WOCl4 | measured | melting point 210 °C
As2O3 (monoclinic) | measured | melting point 315 °C